Measured properties

When SnO2 (film, doped with 7.0 mole % Sb, spray hydrolysis at 650 C, Hall) is measured, the electron mobility is 8 cm²/(V s).
When InAs (resistivity 0.0035 ohm cm, 300 K) is measured, the electron mobility is 25000 cm²/(V s).
Researchers measured GaAs0.99Sb0.01 (film, 4.7e+16 carriers per cm³, vapour-grown epitaxial film, 300 K) and found that its electron mobility is 3840 cm²/(V s).
When GaAs (F-43m, zincblende, guide value for pure material, 298 K) is measured, the electron mobility is 8500 cm²/(V s).